Values from experiment

In the laboratory, Ti0.995V0.005O2 (I41/amd, powder, anatase, 0.5 at% V-doped, nominal, UV-Vis diffuse reflectance) shows an optical gap of 2.93 eV.

In the laboratory, Bi2O3 (powder, direct-transition Tauc extrapolation, UV-Vis DRS Tauc plot) shows an optical gap of 2.85 eV.

In the laboratory, Si (crystalline, 298 K) shows an optical gap of 1.1 eV.

According to lab measurements, Si0.92H0.08 (amorphous, film, a-Si:H, 8 at.% H, reactively sputtered) has an optical gap of 1.68 eV.